[experimental] NpIr2: magnetic order = antiferromagnetic
[experimental] CsFeF3 (6H): magnetic order = ferrimagnetic